Reported measurements

Task: give the experimental result for Sn (from heat flux at 100 K/cm gradient).
Answer: thermal conductivity 67 W/(m K)

Task: give the experimental result for InSb (361 K).
Answer: thermal conductivity 11 W/(m K)

Task: give the experimental result for Mg2Si (Fm-3m, antifluorite).
Answer: thermal conductivity 8 W/(m K)

Task: give the experimental result for GaN (semi-insulating ammonothermal, approximate value, impurities about 2e18 cm-3, 298 K).
Answer: thermal conductivity 230 W/(m K)

Task: give the experimental result for Ni3Al (Pm-3m, L1_2, smoothed values, 500 K).
Answer: thermal conductivity 35.13 W/(m K)

Task: give the experimental result for Sm (300 K).
Answer: thermal conductivity 13.3 W/(m K)

Task: give the experimental result for Be (grade O-30, 298 K).
Answer: thermal conductivity 216 W/(m K)

Q: What thermal conductivity has been measured for ZrSiO4 (ceramic, corrected to zero porosity, 873 K)?
A: 4.652 W/(m K).

Task: give the experimental result for Se (trigonal (point group 32), along c, 298 K).
Answer: thermal conductivity 4.52 W/(m K)

Task: give the experimental result for Pd (400 K).
Answer: thermal conductivity 75 W/(m K)

Task: give the experimental result for (Nd0.2Sm0.2Eu0.2Y0.2Yb0.2)4Al2O9 (cuspidine, 298 K).
Answer: thermal conductivity 1.5 W/(m K)

Q: What thermal conductivity has been measured for Cu (polycrystal, pure, soft drawn, 148 K)?
A: 419 W/(m K).

Q: What thermal conductivity has been measured for Cr3C2 (293 K)?
A: 19.2 W/(m K).

Q: What thermal conductivity has been measured for MgO (cubic)?
A: 74.4 W/(m K).

Task: give the experimental result for Pb (573 K).
Answer: thermal conductivity 31.4 W/(m K)

Q: What thermal conductivity has been measured for CaF2 (fluorite, 311 K)?
A: 9.17 W/(m K).